Measured properties

Ga (orthorhombic) was studied experimentally, and its heat of fusion equals 1.34 kcal/mol. Sb4O6 was studied experimentally, and its heat of fusion equals 29.49 kcal/mol. Cr2O3 was studied experimentally, and its heat of fusion equals 31 kcal/mol. SeF6 was studied experimentally, and its heat of fusion equals 1.7 kcal/mol.